- YCl3 (298 K): heat capacity (experimental) 22 cal/(mol K)
- FeSi2.33 (α-lebeauite, 298 K): heat capacity (experimental) 18 cal/(mol K)
- BN (298.15 K): heat capacity (experimental) 4.8 cal/(mol K)
- Sn (white, 273 to 294 K): heat capacity (experimental) 6.5 cal/(mol K)
- PuO2 (298 K): heat capacity (experimental) 16 cal/(mol K)
- Eu2O3 (monoclinic, 298 K): heat capacity (experimental) 29 cal/(mol K)
- LiFeO2 (298.15 K): heat capacity (experimental) 20 cal/(mol K)
- Cr3Si (298 K): heat capacity (experimental) 19 cal/(mol K)
- SnTe (Fm-3m, NaCl type, 300 K): heat capacity (experimental) 12 cal/(mol K)
- AgCNO (273 to 353 K): heat capacity (experimental) 19 cal/(mol K)
- MnWO4 (298 K): heat capacity (experimental) 30 cal/(mol K)
- GeO2 (tetragonal, 298 K): heat capacity (experimental) 12 cal/(mol K)
- Fe3Al2Si3O12 (garnet, 298 K): heat capacity (experimental) 87 cal/(mol K)
- UO3 (α, orthorhombic, 298 K): heat capacity (experimental) 20 cal/(mol K)
- C (graphite, 298 K): heat capacity (experimental) 1.9 cal/(mol K)
- NaI (298 K): heat capacity (experimental) 12 cal/(mol K)
- Ca3SiO5 (298 K): heat capacity (experimental) 41 cal/(mol K)
- Ce2(SO4)3(H2O)5 (mean over range, 273 to 319 K): heat capacity (experimental) 132 cal/(mol K)
- Rb2CO3 (291 to 320 K): heat capacity (experimental) 28 cal/(mol K)
- CrCl3 (298 K): heat capacity (experimental) 22 cal/(mol K)
- KAsO3 (290 to 372 K): heat capacity (experimental) 25 cal/(mol K)
- Dy (P63/mmc, hcp, 298 K): heat capacity (experimental) 6.7 cal/(mol K)
- MoS2 (hexagonal): heat capacity (experimental) 15 cal/(mol K)
- CaAl2Si2O8 (anorthite, 298 K): heat capacity (experimental) 50 cal/(mol K)
- SiO2 (quartz, mean over 0-100 C, 273 to 373 K): heat capacity (experimental) 11 cal/(mol K)
- NdS (293 K): heat capacity (experimental) 11 cal/(mol K)
- La (298.15 K): heat capacity (experimental) 6.4 cal/(mol K)
- Hf (P63/mmc, hcp): heat capacity (experimental) 6.1 cal/(mol K)
- KF (273 K): heat capacity (experimental) 12 cal/(mol K)
- B2O3 (amorphous, 298 K): heat capacity (experimental) 15 cal/(mol K)
- FePO4(H2O)2 (strengite, 298 K): heat capacity (experimental) 43 cal/(mol K)